Zr | lab-measured | work function 3.8 eV
Ir ((110) face, approximate, region around the (110) face) | lab-measured | work function 5 eV